Laboratory data

As measured, Au4(Mn0.2Cr0.8) (approximate) is found to have a Néel temperature of 250 K.
UN1.59 (magnetic ordering) was studied experimentally, and its Néel temperature equals 94 K.
As measured, DyCrO3 (Dy sublattice ordering) is found to have a Néel temperature of 2.1 K.
As measured, TbRhO3 (approximate) is found to have a Néel temperature of 1.9 K.
As measured, HoMnO3 (orthorhombic, onset of incommensurate magnetic order) is found to have a Néel temperature of 42 K.
As measured, TlCoF3 is found to have a Néel temperature of 94 K.
Mn0.95Fe0.05CO3 was studied experimentally, and its Néel temperature equals 35 K.
MnPd2 (Pnma, powder, orthorhombic, sample with 32 at% Mn) was studied experimentally, and its Néel temperature equals 415 K.
As measured, FeOOH (goethite (α), approximate) is found to have a Néel temperature of 400 K.
As measured, Mn0.78Cu0.22 (approximate) is found to have a Néel temperature of 220 K.
TmFeO3 was studied experimentally, and its Néel temperature equals 630 K.
As measured, Fe0.07Cr1.93O3 is found to have a Néel temperature of 289 K.